Reported measurements

PrCo4P9Ge3 (Im-3, filled skutterudite, for Pr) by measurement -> effective paramagnetic moment 3.59 μB
MoOCl3 (monoclinic, approximate value, for Mo, 298 K) by measurement -> effective paramagnetic moment 1.65 μB
UPt (for U) by measurement -> effective paramagnetic moment 2.6 μB
PrH2 (apparent moment at ordinary temperatures, for Pr) by measurement -> effective paramagnetic moment 3.69 μB
Cs2NaYbCl6 (for Yb, 2.5 to 20 K) by measurement -> effective paramagnetic moment 2.46 μB
Tb2O2SO4 (powder, Curie-Weiss fit below 40 K, for Tb) by measurement -> effective paramagnetic moment 8 μB
Mn0.057Au0.943 (spin-glass alloy, clusters may enhance moment, for Mn) by measurement -> effective paramagnetic moment 11.5 μB
Gd (metal, for Gd) by measurement -> effective paramagnetic moment 7.98 μB
K2MnFe(CN)6 (for Mn) by measurement -> effective paramagnetic moment 6.05 μB
Na0.33V2O5 (β, per V4+ ion, for V) by measurement -> effective paramagnetic moment 1.7 μB
PtF5(IF5) (for Pt, 298 K) by measurement -> effective paramagnetic moment 0.65 μB
Ni (for Ni) by measurement -> effective paramagnetic moment 1.62 μB
KMoF6 (for Mo, 298 K) by measurement -> effective paramagnetic moment 1.3 μB
CsO2 (per O2- superoxide ion, for O, 293 K) by measurement -> effective paramagnetic moment 1.89 μB
TbS (for Tb) by measurement -> effective paramagnetic moment 9.63 μB
UPd2Al3 (high-temperature Curie-Weiss fit, for U) by measurement -> effective paramagnetic moment 3.2 μB
CeNi2Sn2 (for Ce) by measurement -> effective paramagnetic moment 2.64 μB
Tb2(SO4)3(H2O)8 (for Tb, 298 K) by measurement -> effective paramagnetic moment 9.4 μB
Na3CrSi6O15(H2O)4 (AV-15, for Cr) by measurement -> effective paramagnetic moment 3.69 μB
LiMnF4 (sample not quite pure, for Mn) by measurement -> effective paramagnetic moment 4.7 μB
TlCrTe2 (powder, for Cr) by measurement -> effective paramagnetic moment 4.47 μB
Gd3Ni7B2 (P63/mmc, for Ni) by measurement -> effective paramagnetic moment 1.54 μB
TbB12 (polycrystal, Curie-Weiss fit, 90 to 1200 K, for Tb) by measurement -> effective paramagnetic moment 9.62 μB
CeFeGe3 (I4mm, BaNiSn3 type, for Ce) by measurement -> effective paramagnetic moment 2.6 μB
UBe13 (from high-temperature susceptibility, for U) by measurement -> effective paramagnetic moment 3.08 μB
MnS2 (Pa-3, pyrite type, approximate, for Mn) by measurement -> effective paramagnetic moment 6.3 μB
FeSO4(H2O)7 (for Fe) by measurement -> effective paramagnetic moment 5.25 μB
NdBi (Fm-3m, NaCl type, for Nd) by measurement -> effective paramagnetic moment 3.58 μB
UAl4 (UAl4 type, approximate, for U) by measurement -> effective paramagnetic moment 3.5 μB
SmS (apparent moment at ordinary temperatures, semiconducting, for Sm) by measurement -> effective paramagnetic moment 3.6 μB
Eu2O3 (temperature-dependent effective moment at T, not Curie-Weiss fit, for Eu, 470 K) by measurement -> effective paramagnetic moment 3.69 μB
PdF3 (R-3c, PdF3 type (rhombohedral), per Pd2F6 unit, i.e. per Pd2+ in Pd(II)Pd(IV)F6, for Pd) by measurement -> effective paramagnetic moment 2.88 μB